Values from experiment

When MoAl12 (body-centred cubic) is measured, the unit cell is a = 7.57 Å.
When CsZnHoSe3 (orthorhombic, 153 K) is measured, the unit cell is a = 4.13 Å, b = 15.81 Å, c = 10.9 Å.
Researchers measured Ti(B0.69N0.24O0.04C0.03)1.65 (P6/mmm, film, AlB2 type, nanocrystalline sputtered film, approximate composition from AES) and found that its unit cell is a = 3.11 Å, c = 3.23 Å.
Researchers measured Cs2Ti(VO2)3(PO4)3 (P6cc) and found that its unit cell is a = 13.77 Å, c = 9.47 Å.